Measurements on Er (P63/mmc, hexagonal close-packed) yield a bulk modulus of 41 GPa.
By experiment, one obtains for Ni (polycrystal, soft, 293 K) a bulk modulus of 177 GPa.
Measurements on GeO2 (Pnnm, CaCl2 type) yield a bulk modulus of 241 GPa.
By experiment, one obtains for PbS a bulk modulus of 53 GPa.
By experiment, one obtains for CoCO3 a bulk modulus of 125 GPa.
By experiment, one obtains for Nb (adiabatic) a bulk modulus of 168 GPa.
By experiment, one obtains for AgCl0.787Br0.213 (isothermal) a bulk modulus of 40 GPa.
By experiment, one obtains for NaBSi3O8 (reedmergnerite, pressure derivative 4, 298 K) a bulk modulus of 70 GPa.
Measurements on Mg2SiO4 (Fd-3m, spinel (ringwoodite), anhydrous, K' fixed at 4.8) yield a bulk modulus of 184 GPa.
Measurements on NaI (Fm-3m, rocksalt, low-temperature limit) yield a bulk modulus of 18 GPa.
Measurements on Na (isothermal, 240 K) yield a bulk modulus of 6.5 GPa.
Measurements on Fe (298 K) yield a bulk modulus of 166 GPa.